Measured properties

V12O26 (incongruent) | measured | melting point 708 °C
MgO (Fm-3m, NaCl type, indicative value) | measured | melting point 2850 °C
Li2TiO3 | measured | melting point 1547 °C
Cu (IPTS-68 scale) | measured | melting point 1084.9 °C
CeO2 (face-centered cubic) | measured | melting point 2600 °C
MnF2 | measured | melting point 930 °C
Ca3SiO5 (R, incongruent) | measured | melting point 2070 °C
Ni | measured | melting point 1450 °C
PmI3 | measured | melting point 695 °C
TiBr4 | measured | melting point 39 °C
AgCl | measured | melting point 445 °C
SiO2 (tridymite, metastable melting) | measured | melting point 1670 °C